Laboratory data

In the laboratory, Al3Zr5 (interdiffusion, for Al, 1373 to 1573 K) shows an activation energy of diffusion of 283 kJ/mol.

According to lab measurements, Nb0.196Ti0.804 (polycrystal, for Ti, 1223 to 1784 K) has an activation energy of diffusion of 175.7 kJ/mol.

According to lab measurements, Al2O3 (polycrystal, corundum, for O) has an activation energy of diffusion of 460 kJ/mol.

In the laboratory, Fe (Fm-3m, γ, interstitial diffusion, for C) shows an activation energy of diffusion of 148 kJ/mol.

According to lab measurements, Mg (impurity diffusion, for Zn, 648 to 848 K) has an activation energy of diffusion of 109.8 kJ/mol.

According to lab measurements, Cu2O (neutral copper vacancy term of two-term fit, pO2^(1/4) dependence, for Cu) has an activation energy of diffusion of 169.8 kJ/mol.

In the laboratory, Ti0.95Fe0.05 (β, chemical interdiffusion, for Fe, 1173 to 1573 K) shows an activation energy of diffusion of 188.4 kJ/mol.

In the laboratory, U (gamma, for Co, 1056 to 1262 K) shows an activation energy of diffusion of 52.7 kJ/mol.

In the laboratory, SiO2 (amorphous, vitreous silica, molecular diffusion, D = D0 T exp(-Q/RT), for Ar) shows an activation energy of diffusion of 111 kJ/mol.

According to lab measurements, Ni (for Ni) has an activation energy of diffusion of 283 kJ/mol.

According to lab measurements, Mg2SiO4 (forsterite, for O, 1548 to 1898 K) has an activation energy of diffusion of 372 kJ/mol.

In the laboratory, AgCl (for Zn, 625 to 714 K) shows an activation energy of diffusion of 97.6 kJ/mol.

According to lab measurements, KAl3(SO4)2(OH)6 (alunite, hydrothermal, 0.1-100 MPa H2O, for H, 373 to 573 K) has an activation energy of diffusion of 26.4 kJ/mol.

In the laboratory, Cd (for Pb, along c, 514 to 571 K) shows an activation energy of diffusion of 68.9 kJ/mol.

In the laboratory, Ti0.917Fe0.083 (for Fe, 1273 to 1573 K) shows an activation energy of diffusion of 216 kJ/mol.

According to lab measurements, Fe (α, for Ni) has an activation energy of diffusion of 259 kJ/mol.